| formula | Abbe number, measured |
|---|---|
| MgO (periclase) | 53.5 |
| Al2O3 (sapphire) | 72 |
| NaCl (rock salt, e line (F', C'), 293 K) | 42.5 |
| GeO2 (amorphous, glass) | 41.6 |
| Ca(PO3)2 (amorphous, glass, e-line Abbe number) | 66 |
| NaCl (Fm-3m, halite, 293 K) | 42.82 |
| Y2O3 (ceramic) | 36.2 |
| As2S3 (amorphous, infrared Abbe number, 8-12 um band, 298 K) | 48 |
| NaCl | 42.9 |
| NaCl (halite, 293 K) | 42.82 |
| B2O3 (amorphous, e line) | 58 |
| SiO2 (quartz, along c) | 68.565 |
| CaF2 (fluorite, d line (F, C), 293 K) | 95.4 |